Laboratory data

As measured, Ga0.5In0.5P (film, ordered epilayer (sample A), linear term of quadratic fit, photoluminescence, 298 K) is found to have a pressure slope of the gap of 75 meV/GPa. As measured, PbS (Fm-3m, galena, B1 (rock-salt), 298 K) is found to have a pressure slope of the gap of -91 meV/GPa. As measured, InAs (direct gap) is found to have a pressure slope of the gap of 102 meV/GPa. As measured, PbTe (conduction minimum at L) is found to have a pressure slope of the gap of -74 meV/GPa. As measured, Ge (indirect gap) is found to have a pressure slope of the gap of 51 meV/GPa. InSb (n-type, from Pidgeon-Brown fit to cyclotron and spin resonance up to 1 GPa, magneto-optical resonance under pressure) was studied experimentally, and its pressure slope of the gap equals 140 meV/GPa. As measured, GaAs is found to have a pressure slope of the gap of 118 meV/GPa. As measured, GaP (indirect gap) is found to have a pressure slope of the gap of -14 meV/GPa. InSb (direct, conduction minimum at Gamma) was studied experimentally, and its pressure slope of the gap equals 155 meV/GPa. As measured, GaAs (direct gap, linear term of quadratic fit up to 180 kbar, optical absorption, 298 K) is found to have a pressure slope of the gap of 126 meV/GPa. As measured, GaP is found to have a pressure slope of the gap of -17 meV/GPa. MoS2 (monolayer, mechanically exfoliated, on substrate, direct, photoluminescence, 298 K) was studied experimentally, and its pressure slope of the gap equals 22.1 meV/GPa.